Reported measurements

BaTiO3 (ceramic, tetragonal, below Tc, constant electric polarization) | measured | Young's modulus 138 GPa
Be (wire) | measured | Young's modulus 250 GPa